Measured properties

compound, source, bond length [Å]
"Ce2(SO4)3(H2O)9 (P63/m, hexagonal, Ce(1) site, shortest Ce-O distance, for Ce-O)", experimental, 2.593